Experimental results

| formula | defect level above the valence band [eV], measured |
|---|---|
| Si (for trivacancy-oxygen complex) | 0.4 |
| GaN (acceptor, second of four Zn-related levels, for Zn) | 0.65 |
| Si (donor 0/+, substitutional, for Mn) | 0.34 |
| Si (donor, probably interstitial, activation energy, for Os) | 0.3 |
| Si (p-type, electron-irradiated at 4.2 K, for vacancy) | 0.13 |
| Ge (Fd-3m, diamond, acceptor, for Al) | 0.0102 |
| Ge (acceptor, for Ag, 300 K) | 0.13 |
| Si (lower of two Zn levels, for Zn) | 0.31 |
| InP (Zn-doped, after 1 MeV electron irradiation, for P-Zn complex) | 0.52 |
| Si (donor-like, single vacancy, for vacancy) | 0.13 |
| SiC (P63mc, 6H, acceptor, second of two levels, thermal ionisation energy, for Be) | 0.6 |
| SiC (F-43m, 3C, H2 centre, neutron irradiated, tentative assignment, for Si antisite) | 0.24 |
| SiC (P63mc, 4H, boron-related D center, for B) | 0.55 |
| Si (0/+ transition, for vacancy) | 0.05 |
| Si (acceptor, for Ni) | 0.33 |
| GaAs (simple acceptor, ionization energy, for Be) | 0.03 |